CsCdSmSe3
Band gap: 2.47 eV

CsSmGeSe4
Band gap: 2.2 eV